{"formula": "Si (for Ni, 1373 K)", "source": "measured", "solid solubility [per cm³]": 5e+17}
{"formula": "Ge (approximate, from implanted diffusion profile, for As, 823 K)", "source": "measured", "solid solubility [per cm³]": 5e+19}
{"formula": "InP (for Fe, 923 K)", "source": "measured", "solid solubility [per cm³]": 7e+16}
{"formula": "Si (at the melting point, for O)", "source": "measured", "solid solubility [per cm³]": 1.7e+18}
{"formula": "Si (maximum, for P)", "source": "measured", "solid solubility [per cm³]": 1.5e+21}
{"formula": "Si (maximum, approximate, for As)", "source": "measured", "solid solubility [per cm³]": 2e+21}
{"formula": "Si (at high temperature near the melting point, for As)", "source": "measured", "solid solubility [per cm³]": 1.8e+21}
{"formula": "Si (electrically active limit, from carrier concentration, for P, 1273 K)", "source": "measured", "solid solubility [per cm³]": 7e+20}